| compound | surface energy [J/m²], lab-measured |
|---|---|
| MgO ((100) face, NaCl structure) | 1.2 |
| Si (Fd-3m, (100) face, diamond) | 1.4 |
| CaF2 (fracture surface energy of cleavage plane, in liquid nitrogen, 77 K) | 0.55 |
| CaF2 ((111) face, effective fracture surface energy, in liquid N2, 77 K) | 0.45 |
| LiF ((100) face, NaCl structure) | 0.34 |
| KI ((001) face, extrapolated to 0 K, 0 K) | 0.14 |
| MgO ((100) face, in vacuum, 77 K) | 1.3 |